By experiment, one obtains for Ba (beta, cubic) a heat of fusion of 7.66 kJ/mol.
By experiment, one obtains for As2O3 (octahedral) a heat of fusion of 24.9 kJ/mol.
Measurements on K yield a heat of fusion of 2.343 kJ/mol.
Measurements on LiCl yield a heat of fusion of 20.8 kJ/mol.
By experiment, one obtains for SnCl4 a heat of fusion of 9.163 kJ/mol.
Measurements on Si yield a heat of fusion of 46.5 kJ/mol.
By experiment, one obtains for BaI2 a heat of fusion of 28.5 kJ/mol.
By experiment, one obtains for Sn (white) a heat of fusion of 7.196 kJ/mol.
Measurements on CsBF4 yield a heat of fusion of 19.2 kJ/mol.
By experiment, one obtains for VO2 a heat of fusion of 56.91 kJ/mol.
By experiment, one obtains for CaTiSiO5 (sphene) a heat of fusion of 123.8 kJ/mol.
By experiment, one obtains for Pt a heat of fusion of 22.17 kJ/mol.
Measurements on ZnBr2 yield a heat of fusion of 15.65 kJ/mol.
Measurements on NiS yield a heat of fusion of 30.125 kJ/mol.
Measurements on B2O3 yield a heat of fusion of 24.56 kJ/mol.
Measurements on HNO3 (solid) yield a heat of fusion of 10 kJ/mol.